Lu2WO6 by measurement -> unit cell a = 11.21 Å, b = 5.264 Å, c = 7.496 Å
PbGeS3 (monoclinic) by measurement -> unit cell b = 10.442 Å
Sm1.5Gd0.5Fe17N3 (R-3m, powder, Th2Zn17 type, 298 K) by measurement -> unit cell c = 12.64 Å
VAl3 (I4/mmm, TiAl3 type (D0_22), face-centred F4/mmm cell) by measurement -> unit cell a = 5.33 Å, c = 8.3 Å
Fe2O3 (δ) by measurement -> unit cell a = 5.09 Å, c = 4.41 Å
NaCN (rock-salt type (radical centres), phase stable above 15 C) by measurement -> unit cell a = 5.9 Å
EuLu2Se4 (CaFe2O4 type) by measurement -> unit cell a = 12.378 Å, b = 14.643 Å, c = 4.048 Å
HoGaMnO4 (R-3m, (1,1)-type) by measurement -> unit cell a = 3.491 Å, c = 25.14 Å
CsC60 (Fm-3m, fcc rocksalt structure, 473 K) by measurement -> unit cell a = 14.13 Å
Sr5(PO4)3Cl (chloroapatite, hexagonal) by measurement -> unit cell c = 7.194 Å
Ni4B3 (orthorhombic o-Ni4B3) by measurement -> unit cell a = 11.953 Å, b = 2.981 Å, c = 6.569 Å
Fe2SiO4 (Fd-3m, spinel, 464 K) by measurement -> unit cell a = 8.251 Å
Y2O3 (cubic) by measurement -> unit cell a = 10.604 Å
HAl(UO2)4(PO4)4(H2O)16 (sabugalite, tetragonal) by measurement -> unit cell c = 19.3 Å
Y10Si4B2O26 (P63/m, apatite) by measurement -> unit cell a = 9.15 Å, c = 6.75 Å
Al8N6O3 (16H) by measurement -> unit cell a = 3.059 Å, c = 43.072 Å